FeSiO3 (P21/c, polycrystal, clinoferrosilite, to high-density C2/c clinoferrosilite) | lab-measured | transition pressure 1.85 GPa
SiC (F-43m, 3C, to rocksalt, at high temperature, approximate) | lab-measured | transition pressure 60 GPa
BeF2 (low-pressure to high-pressure form, 298 K) | lab-measured | transition pressure 1.52 GPa
Bi (third of three resistance-jump transitions, from a high-pressure phase) | lab-measured | transition pressure 7.7 GPa
Fe0.72Pt0.28 (fcc, disordered alloy; magnetic transition, high-moment to low-moment state, not structural, 4.2 K) | lab-measured | transition pressure 4.2 GPa
Cs (Im-3m, α (bcc, W type), to β, fcc Cu type) | lab-measured | transition pressure 2.37 GPa
AgZn (hP9-AgZn type, to CsCl type, 298 K) | lab-measured | transition pressure 3.1 GPa
CaCO3 (R-3c, calcite (CaCO3-I), to monoclinic CaCO3-II, on compression, 298 K) | lab-measured | transition pressure 1.7 GPa
CsMnO4 (I, to II, 273 K) | lab-measured | transition pressure 1.59 GPa
KNO3 (II, to III, 398.35 K) | lab-measured | transition pressure 0.0251 GPa
Sr (to Sr-II, 300 K) | lab-measured | transition pressure 3.5 GPa
HfO2 (orthorhombic I, to orthorhombic II (cotunnite type), on compression, sluggish, 298 K) | lab-measured | transition pressure 26 GPa